[measured] RbAlCl4: melting point = 336 °C
[measured] CrF3 (rhombohedral): melting point = 1400 °C
[measured] Li5I(OH)4 (incongruent): melting point = 310 °C
[measured] Cs2Hg6Se7 (tetragonal, congruent): melting point = 556 °C
[measured] Al2TiO5 (congruent): melting point = 1854 °C
[measured] Ca4(PO4)2O (approximate): melting point = 1710 °C
[measured] Pt3Al (congruent): melting point = 1556 °C
[measured] NbB2 (hexagonal): melting point = 3036 °C
[measured] Lu3Al5O12 (Ia-3d, garnet, Pr-doped): melting point = 2050 °C
[measured] NbC: melting point = 3800 °C
[measured] MgO (cubic): melting point = 2790 °C
[measured] ScNbO4: melting point = 2100 °C
[measured] SiSCl2 (triclinic): melting point = 75 °C
[measured] Cu (polycrystal, commercial-purity wrought copper (Cu-ETP/Cu-FRHC)): melting point = 1083 °C
[measured] Cr2O3 (coating material, at least 98% pure): melting point = 2300 °C
[measured] CeS (approximate): melting point = 2450 °C
[measured] Mn2TiO4: melting point = 1460 °C
[measured] Se (metallic selenium): melting point = 217 °C
[measured] GaBr2OH: melting point = 175 °C
[measured] Ce3Ga (incongruent): melting point = 560 °C
[measured] Ca(NO3)2(H2O)4 (α, congruent): melting point = 42.7 °C
[measured] PbS: melting point = 1106 °C
[measured] CaMgSi2O6: melting point = 1390 °C
[measured] CaCl2(H2O)6: melting point = 29.8 °C